Reported measurements

Experiment gives YBa2Cu3O7 (Y-123, high-quality samples, within 1 K for ceramic, films and crystals) a superconducting temperature of 92 K.
Experiment gives Hg0.8Mn0.2Ba2CuO4.2 a superconducting temperature of 90 K.
Experiments find that Rh17S15 has a superconducting temperature of 5.4 K.
Experiment gives FeSe0.89 a superconducting temperature of 9.91 K.
Experiments find that C8KHg (second-stage graphite intercalation compound, predominantly (2x2)R0 in-plane order) has a superconducting temperature of 1.9 K.
Experiment gives Mo3Os (Pm-3n, A15) a superconducting temperature of 12 K.
Experiment gives Bi0.05In0.95 (α) a superconducting temperature of 4.65 K.
Experiment gives Mo6Se8 (grown by Br transport, Br-doped) a superconducting temperature of 6.3 K.
Experiment gives La1.89Ce0.11CuO4 (film, epitaxially strained film on SrTiO3) a superconducting temperature of 18 K.
Experiments find that Ti0.49V0.5Zr0.01 (polycrystal, β, as-cast) has a superconducting temperature of 7.7 K.
Experiment gives Tl2Ba2CuO6.080 (Tl-2201, tetragonal, sample with Tc 48 K) a superconducting temperature of 48 K.
Experiment gives LaSi10 a superconducting temperature of 6.7 K.
Experiment gives Tl2Ba2Ca3Cu4O12 a superconducting temperature of 119 K.
Experiment gives UBe13 (approximate) a superconducting temperature of 0.9 K.
Experiment gives Sn (β) a superconducting temperature of 3.721 K.
Experiments find that Ta3Ge (Pm-3n, film, A-15, approximate composition) has a superconducting temperature of 8 K.